Experimental results

[experimental] CdSb2O6 (film, 1.3e+20 carriers per cm³, Y-doped, Hall): electron mobility = 1.9 cm²/(V s)
[experimental] ZnO (film, 5.5e+19 carriers per cm³, F-doped, 0.5 at.% F, ALD film on glass, Hall, 298 K): electron mobility = 32 cm²/(V s)
[experimental] ZnO (film, 1.3e+20 carriers per cm³, In-doped, 1 at%, on i-ZnO layer): electron mobility = 8.3 cm²/(V s)
[experimental] GaAs (film, 5e+17 carriers per cm³, n-type, Si-doped epitaxial layer, 293 K): electron mobility = 2780 cm²/(V s)
[experimental] Pt (Hall, 298 K): electron mobility = 2.1 cm²/(V s)
[experimental] In0.83Ga0.17As0.38P0.62 (film, 3.4e+16 carriers per cm³, undoped n-type LPE layer, nominal composition, Hall, 77 K): electron mobility = 3370 cm²/(V s)
[experimental] GaSb (6.8e+18 carriers per cm³, Te-doped, n-type, Hall, 77 K): electron mobility = 6280 cm²/(V s)
[experimental] GaN (film, 3e+19 carriers per cm³, n-type, undoped (11-20) epitaxial film on sapphire, 4.8 um thick): electron mobility = 75 cm²/(V s)
[experimental] GaAs0.6P0.4 (highest experimental value, Hall, 300 K): electron mobility = 2900 cm²/(V s)
[experimental] CdS (P63mc, wurtzite, n-type, excess Cd, approximate, 298 K): electron mobility = 200 cm²/(V s)
[experimental] GaN: electron mobility = 1400 cm²/(V s)
[experimental] PbS (highest reported, 300 K): electron mobility = 600 cm²/(V s)